Reported measurements

| composition | work function [eV], lab-measured |
|---|---|
| Cr (effective work function) | 4.6 |
| Gd2O3 (thermionic) | 2.1 |
| Cs | 1.9 |
| Pt (approximate, effective work function of electrode) | 5.7 |
| Cu (Fm-3m, (111) face, fcc) | 4.9 |
| W | 4.5 |
| Si (diamond, 300 K) | 4.8 |
| Ta (Richardson fit, A = 60.2 A/cm2/K2) | 4.1 |
| Al (film, polycrystalline) | 4.3 |
| Sc2O3 (Ia-3, bixbyite) | 4 |
| W (thermionic emitter) | 4.5 |
| Y | 3.1 |
| Ta (polycrystal, outgassed and annealed at high temperature in high vacuum) | 4 |
| Pd (polycrystal, Richardson value with fitted prefactor) | 5 |
| Ru (P63/mmc, polycrystal, hcp) | 4.8 |
| CuO (film, formed by long air exposure of Cu2O film) | 5.1 |